Laboratory data

Q: What hole mobility has been measured for GaAs (1e+16 carriers per cm³, p-type, approximate)?
A: 230 cm²/(V s).

Task: give the experimental result for PbTe (298 K).
Answer: hole mobility 780 cm²/(V s)

Q: What hole mobility has been measured for AlN (P63mc, wurtzite, doped, 290 K)?
A: 14 cm²/(V s).

Q: What hole mobility has been measured for SiC (P63mc, 1e+18 carriers per cm³, 4H, approximate value)?
A: 20 cm²/(V s).